Researchers measured Al23N5O27 (γ, 298.15 K) and found that its standard entropy is 614 J/(mol K). Researchers measured Sb2S3 (black, orthorhombic, 298 K) and found that its standard entropy is 182 J/(mol K). Researchers measured Nd (298 K) and found that its standard entropy is 73 J/(mol K). When MgTiO3 (298.15 K) is measured, the standard entropy is 75 J/(mol K). When SiO2 (α-quartz, 298 K) is measured, the standard entropy is 42 J/(mol K). Researchers measured NiSi (orthorhombic, 298 K) and found that its standard entropy is 44 J/(mol K). Researchers measured Ni(NO3)2(H2O)6 (triclinic, 298 K) and found that its standard entropy is 511 J/(mol K). When HgBr2 (298 K) is measured, the standard entropy is 170 J/(mol K).